Measured properties

Task: give the experimental result for Al2O3 (ceramic, commercial cutting tool ceramic).
Answer: Knoop hardness 15.6 GPa

Q: What Knoop hardness has been measured for C (diamond)?
A: 103 GPa.

Task: give the experimental result for B (polycrystal, explosively compacted powder, 97% dense, strain-hardened sample centre).
Answer: Knoop hardness 31.1 GPa

Task: give the experimental result for SiC (α (hexagonal), approximate, varies with orientation, microstructure and purity).
Answer: Knoop hardness 23.5 GPa

Q: What Knoop hardness has been measured for AlN (ceramic, typical commercial ceramic)?
A: 11.8 GPa.

Task: give the experimental result for YB6 (polycrystal, load 980 mN).
Answer: Knoop hardness 19.12 GPa

Task: give the experimental result for TiC.
Answer: Knoop hardness 20 GPa

Task: give the experimental result for B4C (approximate).
Answer: Knoop hardness 27 GPa

Task: give the experimental result for SiO2 (quartz).
Answer: Knoop hardness 8.4 GPa

Task: give the experimental result for GaN (P63mc, wurtzite, 300 K).
Answer: Knoop hardness 15.5 GPa

Task: give the experimental result for B4C (HK0.1 load).
Answer: Knoop hardness 30 GPa

Q: What Knoop hardness has been measured for BeO (ceramic, ceramic of density 2.85 g/cm3)?
A: 9.8 GPa.

Task: give the experimental result for Si3N4 (ceramic, 1 kg load, sintered with 6 wt% Y2O3 and 2 wt% Al2O3, 298 K).
Answer: Knoop hardness 13.6 GPa

Task: give the experimental result for Si.
Answer: Knoop hardness 11.5 GPa

Q: What Knoop hardness has been measured for MgAl2O4 (298 K)?
A: 14 GPa.

Q: What Knoop hardness has been measured for LaB6 ((100) face, load 1.96 N, flux-grown, long indenter diagonal along [011], along [011])?
A: 16.2 GPa.